Measured properties

[lab-measured] Ti2O3: melting point = 1830 °C
[lab-measured] Cu2O: melting point = 1236 °C
[lab-measured] Cu0.772Al0.182Be0.046: melting point = 1033 °C
[lab-measured] CuO (under oxygen pressure): melting point = 1336 °C
[lab-measured] Y3Fe5O12 (incongruent (peritectic temperature)): melting point = 1555 °C
[lab-measured] TaN: melting point = 3100 °C
[lab-measured] Al2O3: melting point = 2081 °C
[lab-measured] H3AsO4(H2O)0.5 (P21/c): melting point = 36.1 °C
[lab-measured] Bi2O3: melting point = 814 °C
[lab-measured] Bi12SiO20 (cubic): melting point = 900 °C
[lab-measured] Mo (cubic): melting point = 2620 °C
[lab-measured] SbBr3 (orthorhombic): melting point = 96.6 °C
[lab-measured] LiCaAlF6 (P-31c, lightly Cr-doped): melting point = 810 °C
[lab-measured] NaPO3: melting point = 628 °C
[lab-measured] TlTbSe2 (incongruent): melting point = 1292 °C
[lab-measured] Pd (99.9% pure, listed as solidus): melting point = 1554 °C
[lab-measured] UO1.8 (solidus, onset of melting): melting point = 2690 °C
[lab-measured] Na3Al2(PO4)3 (incongruent): melting point = 680 °C
[lab-measured] H2SO4(H2O)3: melting point = -36.4 °C
[lab-measured] Na2Mg3(SO4)4 (incongruent): melting point = 818 °C
[lab-measured] SrCaAlF7: melting point = 775 °C
[lab-measured] Cr2O3: melting point = 2300 °C
[lab-measured] NbCl5: melting point = 212 °C
[lab-measured] GaAs (F-43m, sphalerite type, under pressure): melting point = 1238 °C